Experimental results

Experiment gives SnO2 (P42/mnm) an electron mobility of 260 cm²/(V s).
Experiments find that InP (film, undoped MOVPE epilayer, net donors 6-8e13 cm-3, 77 K) has an electron mobility of 287000 cm²/(V s).
Experiment gives Ga0.47In0.53As (film, 1.2e+16 carriers per cm³, nominally undoped n-type MOCVD epilayer on InP, nearly lattice-matched, Hall, 300 K) an electron mobility of 8100 cm²/(V s).
Experiment gives In0.72Ga0.28As0.60P0.40 (film, 2.2e+16 carriers per cm³, undoped n-type LPE layer, nominal composition, Hall, 300 K) an electron mobility of 1560 cm²/(V s).
Experiment gives Ga0.39In0.61As0.85P0.15 (film, 2.5e+15 carriers per cm³, vapour-phase epitaxy, 77 K) an electron mobility of 19000 cm²/(V s).
Experiment gives ZnO (film, 1.7e+20 carriers per cm³, In-doped, vapor cooling condensation film) an electron mobility of 3.7 cm²/(V s).
Experiment gives ZnO (film, 6.7e+19 carriers per cm³, Ga-doped 7.2 at%, epitaxial, 60 nm thick, Hall, 4.2 K) an electron mobility of 38 cm²/(V s).
Experiments find that CdS (film, 2.8e+19 carriers per cm³, Cl-doped, H2-annealed 400 C 10 min, Hall, 298 K) has an electron mobility of 4.5 cm²/(V s).